Measurements on CdTe (F-43m, 300 K) yield a thermal conductivity of 6.3 W/(m K).

By experiment, one obtains for Ni (99.95% Ni and Co, 298 K) a thermal conductivity of 91.7 W/(m K).

Measurements on SiC (ceramic, α, sintered with 0.4 wt% B and 0.5 wt% C, 1.9% porosity, 1273 K) yield a thermal conductivity of 35.7 W/(m K).

By experiment, one obtains for Cu (highest-purity specimen, 600 K) a thermal conductivity of 383 W/(m K).

By experiment, one obtains for SiC (ceramic, sintered, 373 K) a thermal conductivity of 70 W/(m K).

Measurements on SiC (1e+17 carriers per cm³, n-type, N-doped, 77 K) yield a thermal conductivity of 3000 W/(m K).

By experiment, one obtains for C (graphite, pyrolytic graphite, parallel to layers, in the basal plane, 300 K) a thermal conductivity of 1950 W/(m K).

By experiment, one obtains for H2O (ice, 273 K) a thermal conductivity of 2.249 W/(m K).